Measured properties

- Mg(ClO4)2(H2O)6 (Pmn21, 298 K): formation enthalpy (experimental) -2440 kJ/mol